Al2O3 (R-3c, at 589 nm, corundum, mean index) | experimental | refractive index 1.77
SiO2 (at 198 nm, quartz, in the basal plane, 296 K) | experimental | refractive index 1.6509